Reported measurements

According to lab measurements, CaMgSi2O6 (diopside, given as specific gravity) has a density of 3.28 g/cm³.

In the laboratory, TeO2 (amorphous, 298 K) shows a density of 5.101 g/cm³.

According to lab measurements, NaClO4(H2O) (C2/c) has a density of 2.02 g/cm³.

According to lab measurements, LiGaAs2O7 (monoclinic, X-ray density from lattice parameters) has a density of 4.543 g/cm³.